Experimental results

Researchers measured TiC (cubic, 293 K) and found that its resistivity is 70 μΩ cm.
When Bi2Sr2CaCu2O8 (Tc about 93 K, in the basal plane, 200 K) is measured, the resistivity is 177 μΩ cm.
When Rb (ideal resistivity, residual subtracted, 273 K) is measured, the resistivity is 11.25 μΩ cm.
Researchers measured Cu0.787Ni0.213 (alloy, composition converted from wt%, 400 K) and found that its resistivity is 26.44 μΩ cm.
Researchers measured Al (commercial high purity, 298 K) and found that its resistivity is 2.86 μΩ cm.
Researchers measured Pb (polycrystal, 298 K) and found that its resistivity is 21.2 μΩ cm.
When Al (printed as electrical conductivity, 293 K) is measured, the resistivity is 2.82 μΩ cm.
Researchers measured Sn (heading says room temperature, text says near 0 C, along c) and found that its resistivity is 13.1 μΩ cm.
When Cu (conductivity, commercial Cu-ETP, at least 99.9% Cu) is measured, the resistivity is 1.79 μΩ cm.
When W (bcc, 293 K) is measured, the resistivity is 5.65 μΩ cm.
Researchers measured Cu35Ti65 (amorphous, metallic glass) and found that its resistivity is 182 μΩ cm.
When Fe (polycrystal, commercially pure ingot iron, about 99.9%, 293 K) is measured, the resistivity is 10.7 μΩ cm.
Researchers measured Ca (400 K) and found that its resistivity is 4.73 μΩ cm.
When Hg (solid, along c, 200 K) is measured, the resistivity is 14.82 μΩ cm.
When Cu0.946Ni0.054 (polycrystal, 95 wt% Cu, 293 K) is measured, the resistivity is 7.71 μΩ cm.
Researchers measured Sn (drawn, 113 K) and found that its resistivity is 3.5 μΩ cm.